Laboratory data

Experiment gives Cd (173 K) a resistivity of 4.8 μΩ cm.